Experimental results

| composition | hole mass [m_e], experimental |
|---|---|
| GaSb (F-43m, zincblende, H along [100] and [110], light holes, 12 to 20 K) | 0.052 |
| GaP (heavy holes) | 0.45 |
| Ge (from low-temperature measurements, heavy holes) | 0.28 |
| GaSb (split-off) | 0.15 |
| SnS (orthorhombic, along a) | 0.2 |
| ZnTe (along [100], light holes) | 0.154 |
| ZnO (P63mc, wurtzite, in the basal plane) | 0.55 |
| InAs (from analysis with electron mass 0.021, heavy holes) | 0.41 |